[experimental] Al (from heat capacity at T near half the Debye temperature, calorimetric): Debye temperature = 385 K
[experimental] Tc: Debye temperature = 450 K
[experimental] Pb (low-temperature value, T < theta/100, calorimetric): Debye temperature = 107 K
[experimental] W (low-temperature limit, calorimetric): Debye temperature = 400 K
[experimental] Fe (calorimetric): Debye temperature = 433 K
[experimental] NH4CoF3 (effective value at this temperature; heat capacity deviates from T^3 law, calorimetric, 10 K): Debye temperature = 380 K
[experimental] PuO2 (from Debye-Waller factor, using average atomic mass, diffraction): Debye temperature = 415 K
[experimental] OsB2: Debye temperature = 550 K
[experimental] NaCl: Debye temperature = 294 K
[experimental] Ag (calorimetric): Debye temperature = 229 K
[experimental] ZrNi2Sn (Fm-3m, Heusler): Debye temperature = 318 K
[experimental] Ca (room temperature fit, calorimetric, 298 K): Debye temperature = 230 K
[experimental] HgI2 (tetragonal, Hill average of single-crystal elastic constants, elastic, 293 K): Debye temperature = 94 K
[experimental] GaN (298 K): Debye temperature = 600 K
[experimental] Mg2SiO4 (γ (spinel), mean from high-temperature heat capacity, 350-700 K, calorimetric, 350 to 700 K): Debye temperature = 1019 K
[experimental] Te (hexagonal): Debye temperature = 153 K
[experimental] Y3Al5O12 (Ia-3d, garnet, from measured elastic constants, elastic): Debye temperature = 741 K
[experimental] CuInS2 (bulk): Debye temperature = 264 K
[experimental] KBr (Fm-3m, NaCl structure, low-temperature limit, calorimetric, 0 K): Debye temperature = 174.3 K
[experimental] Be (crystalline state): Debye temperature = 1390 K
[experimental] K (resistivity): Debye temperature = 115 K
[experimental] O2 (solid, determined at T about half the Debye temperature, calorimetric): Debye temperature = 90 K
[experimental] Cu (low-temperature limit, T to 0 K, calorimetric): Debye temperature = 342 K
[experimental] Np: Debye temperature = 188 K